Laboratory data

Measurements on Cu (120 K) yield a shear modulus of 50.9 GPa.
Measurements on KMnF3 (Pm-3m, perovskite, Hill average of single-crystal constants, 298 K) yield a shear modulus of 30.96 GPa.
By experiment, one obtains for Fe2SiO4 (fayalite) a shear modulus of 50 GPa.
By experiment, one obtains for Al2O3 (ceramic, 99% alumina, sintered, not fully dense) a shear modulus of 145 GPa.
Measurements on Ni (300 K) yield a shear modulus of 78.9 GPa.
By experiment, one obtains for Pd a shear modulus of 44.126 GPa.
Measurements on Ta yield a shear modulus of 68.6 GPa.
Measurements on Fe0.65(Ni0.96Mn0.04)0.35 (paramagnetic-state modulus) yield a shear modulus of 76 GPa.
Measurements on Mn (α, cubic) yield a shear modulus of 78 GPa.
By experiment, one obtains for Si (derived from stiffness constants, along [100]) a shear modulus of 79 GPa.
By experiment, one obtains for Ni (drawn) a shear modulus of 68.948 GPa.
By experiment, one obtains for NH4H2PO4 (I-42d) a shear modulus of 11 GPa.
By experiment, one obtains for Gd (0 K) a shear modulus of 24 GPa.
By experiment, one obtains for MgO (Fm-3m, rock salt, Hill average from single-crystal constants, 298 K) a shear modulus of 130.84 GPa.
Measurements on Cu (polycrystal, commercial grade, fine-grained rod) yield a shear modulus of 45.6 GPa.
Measurements on Ca3Cr2Si3O12 (Ia-3d, uvarovite, garnet, 298 K) yield a shear modulus of 92 GPa.
By experiment, one obtains for Cr2GeC (211 MAX phase) a shear modulus of 80 GPa.
By experiment, one obtains for H2O (polycrystal, ice, columnar S2 ice, perpendicular to long direction of grains, 268 K) a shear modulus of 3.8 GPa.
By experiment, one obtains for Zn a shear modulus of 34.5 GPa.
Measurements on Pd (1073 K) yield a shear modulus of 36.3 GPa.
Measurements on TiC (300 K) yield a shear modulus of 198 GPa.
By experiment, one obtains for W (Im-3m, bcc) a shear modulus of 160.6 GPa.
Measurements on Sn (tetragonal, along 45.7 deg from c) yield a shear modulus of 17.84 GPa.
Measurements on Ba0.075Sr0.025Yb0.1Co4Sb12 (Im-3, polycrystal, skutterudite, 99.4% dense, 298 K) yield a shear modulus of 59 GPa.
Measurements on S (orthorhombic, isotropic aggregate value, 298 K) yield a shear modulus of 5.3 GPa.
Measurements on Ag (0 K) yield a shear modulus of 31.1 GPa.
By experiment, one obtains for CsPbCl3 (Pm-3m, cubic perovskite, isotropic Hill average from single-crystal elastic constants, 323 K) a shear modulus of 5.67 GPa.
Measurements on Fe2SiO4 (700 K) yield a shear modulus of 47.4 GPa.
Measurements on Re (P63/mmc, hcp (A3)) yield a shear modulus of 180.44 GPa.
By experiment, one obtains for SiC (ceramic, alpha, sintered, nearly fully dense, B and C sintering aids, 298 K) a shear modulus of 180 GPa.
By experiment, one obtains for FeS2 (Pa-3, pyrite) a shear modulus of 132.5 GPa.
Measurements on Cu (298 K) yield a shear modulus of 50 GPa.